formula & method & hole mobility [cm²/(V s)] \\
\hline
ZnO (film, 8.9e+15 carriers per cm³, p-type, 6% K-doped, on c-plane sapphire) & experiment & 50.52 \\
GaSb (1.9e+17 carriers per cm³, undoped, p-type, Hall, 300 K) & experiment & 505 \\
Ge (cubic, 300 K) & experiment & 2000 \\
InAs (low-field) & experiment & 460 \\
BiCuSeO (1e+18 carriers per cm³, undoped) & experiment & 22 \\
C (Fd-3m, film, 6.8e+14 carriers per cm³, diamond, B-doped, polycrystalline film, 298 K) & experiment & 47.8 \\
SiC (6H, p-type, maximum for carrier densities 1e15 to 3e18 cm-3, Hall) & experiment & 32 \\
AgBr (approximate value, Hall, 298 K) & experiment & 2 \\